Re (wire grown from chloride vapour, ±15%, 273 K) was studied experimentally, and its resistivity equals 19.8 μΩ cm.
Li (conductivity, 194.9 K) was studied experimentally, and its resistivity equals 5.41 μΩ cm.
As measured, Sb (rhombohedral, 773 K) is found to have a resistivity of 154 μΩ cm.
Ca70Al28Ag2 (amorphous, metallic glass) was studied experimentally, and its resistivity equals 245 μΩ cm.